| Crystal | E_g (eV) |
|---|---|
| Ca₅Al₂Sb₆ | 0.5 |
| Ca₃AlSb₃ | 0.65 |